Values from experiment

## Pt2.2Y (Fd-3m, C15)
Measured results
unit cell: a = 7.576 Å

## Pt (film, epitaxial (111) film on SrTiO3, from (200) reflection)
Measured results
unit cell: a = 3.914 Å

## Mo6Co7 (R-3m, W6Fe7 type (D8_5), ideal composition, hexagonal axes)
Measured results
unit cell: a = 4.767 Å, c = 25.65 Å

## LiZn0.5Mn1.5O4 (spinel, superstructure on octahedral and tetrahedral sites)
Measured results
unit cell: a = 8.19 Å

## AlO(OH) (diaspore, natural, about 1.6% SiO2 and 1.4% Fe2O3)
Measured results
unit cell: a = 4.36 Å, b = 9.38 Å

## V2.724S4 (V3S4 type, I2/m setting, V-deficient V3S4)
Measured results
unit cell: a = 5.831 Å, b = 3.267 Å, c = 11.317 Å

## AmPO4 (ThSiO4 type, monoclinic)
Measured results
unit cell: a = 6.73 Å, b = 6.93 Å, c = 6.41 Å

## Na3AlP2 (orthorhombic, alternative axis setting, a and b interchanged)
Measured results
unit cell: a = 6.773 Å, b = 13.194 Å, c = 6.077 Å

## Cl (orthorhombic)
Measured results
unit cell: a = 4.5 Å, b = 6.29 Å, c = 8.21 Å

## Sr2MnGe2OS6 (tetragonal)
Measured results
unit cell: c = 6.2 Å

## LaSi (FeB type)
Measured results
unit cell: a = 8.38 Å, b = 3.99 Å, c = 6.02 Å

## FeO (Fm-3m, wustite, NaCl type, Fe-deficient, Fe0.83-0.95O)
Measured results
unit cell: a = 4.3 Å